Laboratory data

composition	unit cell (experimental)
W2C	a = 2.992 Å, c = 4.721 Å
SnS (GeS type)	a = 11.18 Å, b = 3.982 Å, c = 4.329 Å
LaMnO3.000 (perovskite, pseudocubic monoclinic cell, beta 92 deg 16 min, annealed at log pO2(atm) = -8.79)	a = 3.993 Å, b = 3.854 Å, c = 3.993 Å
Tl3CrF6 (cubic high-temperature form)	a = 8.98 Å
Ba2PBr (R-3m, anti-α-NaFeO2 type)	a = 4.67 Å, c = 23.38 Å
LaNi5H0.40 (P6/mmm)	a = 5.025 Å, c = 3.991 Å
P (black phosphorus, orthorhombic)	a = 3.313 Å, b = 10.473 Å, c = 4.373 Å
Ag2Ga2SiS6 (I-42d)	a = 5.716 Å, c = 9.802 Å
AgLa3SnS7 (hexagonal)	a = 10.378 Å, c = 5.99 Å
Ba2TiSi2O8 (P4bm, ceramic, fresnoite, 298 K)	a = 8.542 Å, c = 5.22 Å
Sr(Cu0.5W0.5)O3 (tetragonal perovskite)	a = 7.66 Å, c = 8.4 Å
Mo (Im-3m, bcc)	a = 3.142 Å